Laboratory data

GaSe was studied experimentally, and its melting point equals 938 °C.